Bi0.5Na0.5TiO3 (remanent polarisation) | measured | spontaneous polarisation 38 μC/cm²
KH2AsO4 | measured | spontaneous polarisation 5 μC/cm²
BaAl1.4Li0.6O2.8F1.2 (296 K) | measured | spontaneous polarisation 0.1 μC/cm²
BaTiO3 (monodomain, listed as remanent polarisation) | measured | spontaneous polarisation 26 μC/cm²
Pb5Ge3O11 (298 K) | measured | spontaneous polarisation 4.6 μC/cm²
KH2PO4 (KH2PO4 type, limit approached well below Tc, along c) | measured | spontaneous polarisation 5.1 μC/cm²
Zn0.94Li0.06O (P63mc, ceramic, wurtzite, corrected for ceramic grain orientation, along c) | measured | spontaneous polarisation 0.9 μC/cm²
RbH2PO4 (saturation value) | measured | spontaneous polarisation 5.6 μC/cm²
SbSI (283 K) | measured | spontaneous polarisation 15 μC/cm²
PbZr0.52Ti0.48O3 (perovskite, maximum value) | measured | spontaneous polarisation 39 μC/cm²
BaLi0.6Al1.4F1.2O2.8 | measured | spontaneous polarisation 0.15 μC/cm²
BaTiO3 (tetragonal, approximate value, along c) | measured | spontaneous polarisation 26 μC/cm²
CoCr2O4 (Fd-3m, spinel, approximate maximum, conical-spin induced, along [-110]) | measured | spontaneous polarisation 0.0002 μC/cm²
BaTiO3 (P4mm) | measured | spontaneous polarisation 26 μC/cm²
Pb(Sc0.5Ta0.5)O3 (maximum value at low temperature, well ordered B-site cations after long annealing) | measured | spontaneous polarisation 23 μC/cm²
ErMnO3 | measured | spontaneous polarisation 5.6 μC/cm²
Gd2(MoO4)3 | measured | spontaneous polarisation 0.17 μC/cm²
CoCr2O4 (Fd-3m) | measured | spontaneous polarisation 0.0006 μC/cm²
Sr2Nb2O7 (at 50 Hz, along c, 298 K) | measured | spontaneous polarisation 9 μC/cm²
PbZr0.2Ti0.8O3 (film, remanent polarisation, strained epitaxial film on SrRuO3/SrTiO3(001), along c) | measured | spontaneous polarisation 105 μC/cm²
BiSI | measured | spontaneous polarisation 7 μC/cm²
SbSI (maximum value, below Curie temperature) | measured | spontaneous polarisation 25 μC/cm²
KH2AsO4 | measured | spontaneous polarisation 3.9 μC/cm²
K0.44Na0.52Li0.04Nb0.84Ta0.10Sb0.06O3 (film, doped with 1 mol% Mn, epitaxial 400 nm film on SrRuO3/SrTiO3, along [001]) | measured | spontaneous polarisation 10 μC/cm²
BaBi4Ti4O15 (along a, 298 K) | measured | spontaneous polarisation 16 μC/cm²